According to lab measurements, TiBe12 (I4/mmm, Mn12Th type) has a unit cell of a = 7.35 Å.
According to lab measurements, Nb0.83Ge0.17 (Pm-3n, A15, annealed at 1350 C) has a unit cell of a = 5.179 Å.
In the laboratory, RhTe2 (P-3m1, CdI2 type, high-temperature phase) shows a unit cell of a = 3.92 Å.
According to lab measurements, LaSe (Fm-3m, rock-salt) has a unit cell of a = 6.06 Å.